Experimental results

By experiment, one obtains for HgS (at 633 nm, trigonal, class 32, in the basal plane) a refractive index of 2.885.
Measurements on Bi4Si3O12 (at 470 nm) yield a refractive index of 2.06.
By experiment, one obtains for AgGaSe2 (I-42d, at 10600 nm, chalcopyrite, along c) a refractive index of 2.558.
Measurements on As2O3 (P21/c, at 589 nm, claudetite, middle principal value) yield a refractive index of 1.92.
Measurements on MnSn(OH)6 (P42/n, at 589 nm, tetrawickmanite, in the basal plane) yield a refractive index of 1.724.
Measurements on SiO2 (P3121, at 589 nm, α-quartz, along c) yield a refractive index of 1.553.
By experiment, one obtains for AlO(OH) (at 589 nm, diaspore, average for natural mineral, middle principal value) a refractive index of 1.715.
By experiment, one obtains for Sr0.5Ba0.5Nb2O6 (at 633 nm, 4mm, along c) a refractive index of 2.273.
By experiment, one obtains for Al2SiO4F1.9(OH)0.1 (at 589 nm, topaz, F content inferred from gamma index, middle principal value, 298 K) a refractive index of 1.6167.
By experiment, one obtains for GaP (at 3330 nm) a refractive index of 3.01.
Measurements on Gd2(MoO4)3 (at 633 nm, β, along c, 298 K) yield a refractive index of 1.8888.
By experiment, one obtains for Na2SO3 a refractive index of 1.565.
Measurements on Fe7Si8O22(OH)2 (C2/m, at 589 nm, grunerite, greatest principal value) yield a refractive index of 1.73.
Measurements on TeO2 (at 476.5 nm, paratellurite, along c, 298 K) yield a refractive index of 2.5064.
By experiment, one obtains for CdSe (at 10000 nm, hexagonal, 6mm, in the basal plane) a refractive index of 2.4294.
By experiment, one obtains for GaSb (at 3000 nm) a refractive index of 3.813.
By experiment, one obtains for NaGaOCO3(H2O) (at 589 nm, greatest principal value) a refractive index of 1.574.
Measurements on GaAs (transparent region) yield a refractive index of 3.3.
Measurements on (NH4)2Ni(SO4)2(H2O)6 (P21/c, at 589 nm, nickel-boussingaultite, least principal value) yield a refractive index of 1.49.
Measurements on AlN (film, at 550 nm, sputtered at 80% nitrogen, 298 K) yield a refractive index of 2.03.
By experiment, one obtains for AgBr (at 589 nm) a refractive index of 2.253.
By experiment, one obtains for CaTiO3 (at 589 nm, orthorhombic perovskite, greatest principal value) a refractive index of 2.34.
By experiment, one obtains for CaWO4 (I41/a, at 475 nm, scheelite, in the basal plane) a refractive index of 1.9344.
Measurements on SrTiO3 (at 2200 nm) yield a refractive index of 2.23.